compound, source, Debye temperature [K]
"AgCl (Debye fit near T = 0.3 theta, calorimetric)", experimental, 180
Au, experimental, 162
"Sn (white, calorimetric, 1 to 4 K)", experimental, 189
"Zn (mostly from very low temperature heat capacity, calorimetric)", experimental, 327
"SiO2 (amorphous, from room-temperature elastic data, elastic, 298 K)", experimental, 491
"YAl2 (Fd-3m, MgCu2 type, from Bloch-Grüneisen fit to resistivity, resistivity)", experimental, 289
"Au (low-temperature limit, calorimetric)", experimental, 165
"Pd (low-temperature limit where available, calorimetric)", experimental, 280